[lab-measured] Co2RhS4 (spinel): unit cell = a = 9.67 Å
[lab-measured] MnO2 (Fd-3m, powder, λ): unit cell = a = 8.03 Å